formula	Vickers hardness (lab-measured) [GPa]
WC	17
BN (cubic)	60
MgAl2O4 (polycrystal, minimum versus grain size, 60-400 um grains, 0.5 kg load, 298 K)	14
TaC (Fm-3m, B1 (NaCl), MC_x)	16.7
Fe80B20 (amorphous, 293 K)	10.8
(ZrO2)0.97(Y2O3)0.03 (ceramic, tetragonal, coated starting powder)	12.97
Mo2C (hexagonal, 50 g load)	15
Pt (polycrystal, 99.99% pure, vacuum annealed 3 h at 1580 K, 293 K)	0.56
Ta (673 K)	0.80442
NbTiAlC (polycrystal, 211 MAX phase, load 10 N, grain size 16 um)	5.5
In0.1Co4Sb12 (polycrystal, hot-pressed)	6.1
Si3N4 (ceramic, commercial hot-pressed ceramic)	16
MgO (298 K)	8
Ag (473 K)	0.225
Al2O3 (ceramic, hot-pressed, 99.3% dense, 298 K)	17
YBa2Cu3O7 (oxygen content 7-x)	8.7
SiC (ceramic, 6H, commercial pressure-densified, proprietary additives, 1 kgf load)	21.9
C (Fd-3m, (001) face, diamond, synthetic, 70 ppm nitrogen, indenter diagonals along <100>, along [100])	95
MgO	6.468
Si3N4 (P31c, (0001) face, α, basal plane, 1673 K)	13
Mg2Si (Fm-3m)	4.5
TiB2 (ceramic, 3 kg load, hot-pressed without binder)	23
ZnS (FLIR grade)	2.3
SiC (ceramic, 6H, commercial SiC-N, 0.17 wt% N, 0.56 wt% O)	22.8